{"formula": "SnO2 (film, tetragonal, F-doped, spray pyrolysis)", "source": "experimental", "unit cell": "c = 3.2 Å"}
{"formula": "NaB5O6(OH)4(H2O)3 (sborgite)", "source": "experimental", "unit cell": "a = 11.12 Å, b = 16.47 Å, c = 13.58 Å"}
{"formula": "Gd2RuB6 (powder, Y2ReB6 type)", "source": "experimental", "unit cell": "a = 9.23 Å, b = 11.58 Å, c = 3.69 Å"}
{"formula": "S3N2AsF6", "source": "experimental", "unit cell": "a = 9.47 Å, b = 5.64 Å, c = 7.84 Å"}